Laboratory data

## Pd ((110) face, for H2)
Experimental results
heat of adsorption: 24 kcal/mol